{"formula": "Pd3SbTe4 (borovskite, natural mineral, minor Bi and Pt)", "source": "measured", "unit cell": "a = 5.794 Å"}
{"formula": "GdCu4Ag (F-43m, powder, AuBe5 type)", "source": "measured", "unit cell": "a = 7.163 Å"}
{"formula": "Ag (298 K)", "source": "measured", "unit cell": "a = 4.086 Å"}
{"formula": "BaNiO3 (BaNiO3 type)", "source": "measured", "unit cell": "c = 4.832 Å"}